Some typical values of the bandgap are 2.3 eV for NaInS2 and 1.8 eV for AgIn5S8.